Experimental results

## KI (at 546.1 nm)
Experimental results
refractive index: 1.6721

## SiO2 (amorphous, at 589 nm, Type V, dry synthetic)
Experimental results
refractive index: 1.4585

## MoS2 (P63/mmc, at 589 nm, 2H molybdenite, in the basal plane)
Experimental results
refractive index: 4.33

## Na4BeAlSi4O12Cl (I-4, at 589 nm, tugtupite, in the basal plane)
Experimental results
refractive index: 1.496

## Ca2(UO2)(CO3)3(H2O)11 (Pba2, at 589 nm, liebigite, greatest principal value)
Experimental results
refractive index: 1.539

## C (Fd-3m, at 226 nm, diamond, close to bandgap wavelength)
Experimental results
refractive index: 2.74

## NaAlAsO4F (at 589 nm, durangite, least principal value)
Experimental results
refractive index: 1.634

## CaSnSi3O9(H2O)2 (Pnna, at 589 nm, stokesite, least principal value)
Experimental results
refractive index: 1.609

## KTaO3 (at 623 nm, cubic)
Experimental results
refractive index: 2.24

## MnS (at 589 nm, 298 K)
Experimental results
refractive index: 2.7

## CaAl2Si4O12(H2O)3.5 (at 589 nm, leonhardite, partially dehydrated natural laumontite, least principal value)
Experimental results
refractive index: 1.507

## HBO2 (P21/c, at 589 nm, monoclinic, HBO2-II, least principal value)
Experimental results
refractive index: 1.434

## P (at 486 nm, isometric (colorless or yellow))
Experimental results
refractive index: 2.158

## AgGaS2 (at 1060 nm, along c, 293 K)
Experimental results
refractive index: 2.4

## K2Ni(CN)4(H2O)3 (at 589 nm, middle principal value)
Experimental results
refractive index: 1.5915

## Fe2SiO4 (at 589 nm, fayalite, least principal value)
Experimental results
refractive index: 1.84

## Al0.5In0.5P (at 570 nm)
Experimental results
refractive index: 3.15

## KH2PO4 (at 1014 nm, greatest principal value)
Experimental results
refractive index: 1.4953

## As2O3 (at 589 nm, cubic (arsenolite))
Experimental results
refractive index: 1.755

## Y3Al5O12 (Ia-3d, garnet, Ce-doped scintillator)
Experimental results
refractive index: 1.82

## GaAs (at 900 nm)
Experimental results
refractive index: 3.54

## AgGaS2 (at 1064 nm, in the basal plane)
Experimental results
refractive index: 2.454

## HKMg2B12O21(H2O)9 (C2/c, at 589 nm, kaliborite, greatest principal value)
Experimental results
refractive index: 1.55

## TiO2 (P42/mnm, powder, rutile, pigment, average index)
Experimental results
refractive index: 2.76

## SiO2 (at 589 nm, quartz, hexagonal (called α in source), high-temperature form, greatest principal value)
Experimental results
refractive index: 1.54

## Ca6Al2(SO4)3(OH)12(H2O)26 (at 589 nm, ettringite, in the basal plane)
Experimental results
refractive index: 1.466

## ZnS (film, nominal visible value)
Experimental results
refractive index: 2.35

## Fe2S4O15(H2O)9 (at 589 nm, rhomboclase, greatest principal value)
Experimental results
refractive index: 1.635

## Cd0.88Mn0.12Te (at 800 nm)
Experimental results
refractive index: 2.94

## Al2SiO4F2 (Pnma, at 589 nm, topaz, greatest principal value)
Experimental results
refractive index: 1.627

## Mn4Zn3(CO3)2(OH)10 (C2/c, at 589 nm, loseyite, middle principal value)
Experimental results
refractive index: 1.648

## Ca2SiO4 (at 589 nm, γ, least principal value)
Experimental results
refractive index: 1.643